In the laboratory, ZrO2 (baddeleyite (monoclinic)) shows a linear thermal expansion coefficient of 8.3 10⁻⁶/K. In the laboratory, Ti (α, in the basal plane, 273 to 873 K) shows a linear thermal expansion coefficient of 9.55 10⁻⁶/K. In the laboratory, Sc (along c, 500 K) shows a linear thermal expansion coefficient of 15.1 10⁻⁶/K. According to lab measurements, CaO (ceramic, 96.3% dense, 298 to 1073 K) has a linear thermal expansion coefficient of 14 10⁻⁶/K. According to lab measurements, Zr0.9Sc0.1O1.95 (ceramic, 298 to 1273 K) has a linear thermal expansion coefficient of 12 10⁻⁶/K. According to lab measurements, Si (Fd-3m, diamond, 650 K) has a linear thermal expansion coefficient of 4 10⁻⁶/K. According to lab measurements, BaWO4 (I41/a, powder, scheelite, along c, 303 K) has a linear thermal expansion coefficient of 18.35 10⁻⁶/K. According to lab measurements, Al (99.5% purity, 293 to 373 K) has a linear thermal expansion coefficient of 24 10⁻⁶/K. According to lab measurements, Si3N4 (α, mean over 25-1000, temperature unit doubtful) has a linear thermal expansion coefficient of 2.9 10⁻⁶/K. According to lab measurements, U (α (orthorhombic), along [100], 298 to 923 K) has a linear thermal expansion coefficient of 36.7 10⁻⁶/K. In the laboratory, Cr0.65Mo0.35 (well-annealed alloy, provisional values, 1000 K) shows a linear thermal expansion coefficient of 10.2 10⁻⁶/K. In the laboratory, Al2O3 (R-3c, ceramic, α (corundum), 99.5% alumina, 3.87 g/cm3, 73 to 298 K) shows a linear thermal expansion coefficient of 3.4 10⁻⁶/K.